ZrB2 (ceramic, 300 K) by measurement -> thermal conductivity 58 W/(m K)
Al2O3 (trigonal) by measurement -> thermal conductivity 35 W/(m K)
Cu (298 K) by measurement -> thermal conductivity 384.3 W/(m K)
Mg3Sb2 (723 K) by measurement -> thermal conductivity 0.8 W/(m K)
Ca3Co4O9 (misfit-layered, 973 K) by measurement -> thermal conductivity 3 W/(m K)
SiC (F-43m, polycrystal, beta, CVD, 298 K) by measurement -> thermal conductivity 198 W/(m K)
Cu (373 K) by measurement -> thermal conductivity 382 W/(m K)
Ag (99.99% pure, 473 K) by measurement -> thermal conductivity 417 W/(m K)
MgCl2(H2O)6 (solid state) by measurement -> thermal conductivity 0.694 W/(m K)
UO2 (366 K) by measurement -> thermal conductivity 7.27 W/(m K)
AgCl (chlorargyrite, 298 K) by measurement -> thermal conductivity 0.9 W/(m K)
UO2 (700 K) by measurement -> thermal conductivity 5.2 W/(m K)